{"formula": "Si ((111) face, single-crystalline epitaxial silicide, with ErSi2, 77 K)", "source": "measured", "Schottky barrier for electrons [eV]": 0.28}
{"formula": "Hg0.4Cd0.6Te (film, n-type, unimplanted, with Au)", "source": "measured", "Schottky barrier for electrons [eV]": 0.79}
{"formula": "SiC (P63mc, 4H, Si-face, few-layer graphene contact, thermal decomposition, with C)", "source": "measured", "Schottky barrier for electrons [eV]": 1.066}
{"formula": "GaAs (n-type, NH4OH:H2O2:H2O etched (residual oxide 8-10 A), contact annealed at 350 C, with Ag)", "source": "measured", "Schottky barrier for electrons [eV]": 0.82}
{"formula": "Ge (typical value, clean interface, zero field, with Ag, 300 K)", "source": "measured", "Schottky barrier for electrons [eV]": 0.54}
{"formula": "GaAs (n-type, apparent barrier, as-deposited, inhomogeneous interface, with Al)", "source": "measured", "Schottky barrier for electrons [eV]": 0.74}
{"formula": "ZnSe (n-type, highest reported value, with Bi, 300 K)", "source": "measured", "Schottky barrier for electrons [eV]": 1.14}
{"formula": "GaAs ((100) face, n-type, S at interface, with Al)", "source": "measured", "Schottky barrier for electrons [eV]": 0.45}
{"formula": "ZnO (film, (0001) face, pulsed laser deposited ZnO, as-grown, ideality factor 1.49, with Pd)", "source": "measured", "Schottky barrier for electrons [eV]": 0.81}
{"formula": "Si (n-type Si, with CoSi2)", "source": "measured", "Schottky barrier for electrons [eV]": 0.61}
{"formula": "GaAs (n-type, highest reported value, with Ca, 300 K)", "source": "measured", "Schottky barrier for electrons [eV]": 0.56}
{"formula": "GaAs (n-type, with NiAl)", "source": "measured", "Schottky barrier for electrons [eV]": 0.73}
{"formula": "GaAs (n-type, chemically etched surface, with W, 300 K)", "source": "measured", "Schottky barrier for electrons [eV]": 0.7}
{"formula": "Si ((111) face, n-type, with Mo)", "source": "measured", "Schottky barrier for electrons [eV]": 0.57}
{"formula": "Si ((111) face, n-type, native interface; much higher than typical transport values, with Sm)", "source": "measured", "Schottky barrier for electrons [eV]": 0.7}
{"formula": "Se (P21/c, α-monoclinic, with Au)", "source": "measured", "Schottky barrier for electrons [eV]": 1.3}